Researchers measured CoFe2O4 (298 K) and found that its heat capacity is 37.454 cal/(mol K).
Researchers measured CrCl3 (298 K) and found that its heat capacity is 21.53 cal/(mol K).
Researchers measured P2S5 (298 K) and found that its heat capacity is 35.367 cal/(mol K).
Researchers measured Pb (mean over the temperature range, 293 to 373 K) and found that its heat capacity is 6.42 cal/(mol K).
When WOF4 (298 K) is measured, the heat capacity is 31.93 cal/(mol K).
When Sb2S3 (298 K) is measured, the heat capacity is 28.62 cal/(mol K).
When K2PtCl6 (298 K) is measured, the heat capacity is 49.26 cal/(mol K).
Researchers measured BaCl2(H2O)1 (mean over range, 273 to 307 K) and found that its heat capacity is 28.2 cal/(mol K).
When Yb (293 K) is measured, the heat capacity is 5.98 cal/(mol K).
When Al18B4O33 (298 K) is measured, the heat capacity is 196.74 cal/(mol K).
Researchers measured CeN (293 K) and found that its heat capacity is 11.589 cal/(mol K).
Researchers measured CuTe (298 K) and found that its heat capacity is 13.013 cal/(mol K).
When NaI (298 K) is measured, the heat capacity is 12.48 cal/(mol K).
Researchers measured S and found that its heat capacity is 5.22 cal/(mol K).
Researchers measured Mn3C (293 K) and found that its heat capacity is 23.3 cal/(mol K).
Researchers measured AlCl3(H2O)6 (288 to 327 K) and found that its heat capacity is 75.8 cal/(mol K).
Researchers measured Ga2S3 (298 K) and found that its heat capacity is 24.999 cal/(mol K).
When AgCNO (273 to 353 K) is measured, the heat capacity is 18.7 cal/(mol K).
Researchers measured ZrBr3 (298 K) and found that its heat capacity is 23.78 cal/(mol K).
When Th (α, 298 K) is measured, the heat capacity is 6.536 cal/(mol K).
When Sm2O3 (monoclinic, 298 K) is measured, the heat capacity is 27.296 cal/(mol K).
When CdS (298 K) is measured, the heat capacity is 11.6 cal/(mol K).
Researchers measured Ir (fcc) and found that its heat capacity is 6.1 cal/(mol K).
When CaSO4 (β, soluble, 298 K) is measured, the heat capacity is 23.67 cal/(mol K).